Reported measurements

Experiment gives KTl1.5C4 (stage I) a superconducting temperature of 2.7 K. Experiments find that K3C60 (fcc) has a superconducting temperature of 19.5 K. Experiments find that MgB2 (polycrystal, hexagonal, onset, in 1 mT, minor MgO impurity) has a superconducting temperature of 38.3 K. Experiments find that Pr1.81Ce0.19CuO4 (electron-doped, slightly oxygen-deficient (O4-delta, delta unspecified)) has a superconducting temperature of 8 K. Experiment gives Tl2Ba2CaCu2O8 (I4/mmm, Tl2212) a superconducting temperature of 98 K. Experiment gives Tl0.5Pb0.5Sr2CaCu2O7 a superconducting temperature of 85 K. Experiment gives YBa2Cu3O7 (onset, oxygenated melt-grown bulk with Y2BaCuO5 inclusions) a superconducting temperature of 91.5 K. Experiments find that Ir3Si5Y2 has a superconducting temperature of 2.83 K. Experiments find that SmBa2Cu3O7 (oxygen deficient (O7-x)) has a superconducting temperature of 90 K. Experiment gives Nb0.2Mo0.8 (Im-3m, bcc) a superconducting temperature of 0.095 K. Experiment gives Nd1.85Ce0.15CuO4 (film, onset) a superconducting temperature of 22 K. Experiment gives Ba0.6K0.4BiO3 (Pm-3m, cubic perovskite) a superconducting temperature of 27 K. Experiments find that Mo (amorphous) has a superconducting temperature of 8 K. Experiment gives Tl0.75Bi0.25Sr2CuO5 (P4/mmm, ceramic, tetragonal, onset, annealed in air at 400 C for 1 h, oxygen content 5±δ) a superconducting temperature of 50 K. Experiment gives Bi2Sr2CaCu2O8 (Bi2212, optimally doped) a superconducting temperature of 95 K. Experiments find that Y0.7Th0.3C1.55 (A2C3 structure, cubic) has a superconducting temperature of 17 K. Experiments find that La1.85Sr0.15Cu0.975Ni0.025O4 (ceramic, tetragonal) has a superconducting temperature of 22.6 K. Experiments find that Pb0.90Bi0.10 has a superconducting temperature of 7.65 K. Experiment gives Nb0.471Ti0.223Zr0.306 (Im-3m, β (bcc)) a superconducting temperature of 9.7 K. Experiments find that Ba2HoCu3O7 has a superconducting temperature of 90 K. Experiments find that (TaNb)9(HfZrTi)4 (bcc, arc melted, nominal composition) has a superconducting temperature of 7.56 K. Experiment gives SmBa2Cu3O7 (average of several reports) a superconducting temperature of 88.6 K. Experiment gives YBa2Cu3O7 (oxygen-deficient O7-x) a superconducting temperature of 90.1 K. Experiment gives MgB2 (P6/mmm, AlB2 type) a superconducting temperature of 40 K. Experiments find that TmBa2Cu4O8 (Cmmm, 124, maximum Tc) has a superconducting temperature of 79 K. Experiments find that La1.93Sr0.07CuO4 (ceramic, midpoint) has a superconducting temperature of 14 K. Experiment gives Tl0.30WO3 a superconducting temperature of 2.14 K. Experiments find that Sn has a superconducting temperature of 3.75 K. Experiments find that Ir2Ga9 (distorted Co2Al9 type) has a superconducting temperature of 2.2 K. Experiment gives La1.83Sr0.17CuO4 a superconducting temperature of 37 K. Experiments find that YBa2Cu3O6.74 has a superconducting temperature of 63.8 K. Experiments find that Nb3Ge (Pm-3n, Cr3Si type, 22.1 at.% Ge, hydrogen removed by vacuum anneal at 1200 C) has a superconducting temperature of 5.3 K.